When Ne (solid, 13.5 K) is measured, the pressure derivative of the bulk modulus is 7.8.

When Cr is measured, the pressure derivative of the bulk modulus is 4.89.

When AgCl (Fm-3m, rock salt, isothermal modulus, 300 K) is measured, the pressure derivative of the bulk modulus is 6.79.

When Ir (Fm-3m, fcc, neon pressure medium, to 70 GPa, 300 K) is measured, the pressure derivative of the bulk modulus is 4.7.

Researchers measured CeAl2 (Fd-3m, powder, C15 Laves, Murnaghan fit below 15 GPa, helium medium, 298 K) and found that its pressure derivative of the bulk modulus is 3.

Researchers measured CaO (6-coordinate) and found that its pressure derivative of the bulk modulus is 4.7.

Researchers measured NaBr and found that its pressure derivative of the bulk modulus is 4.43.

Researchers measured ThS and found that its pressure derivative of the bulk modulus is 5.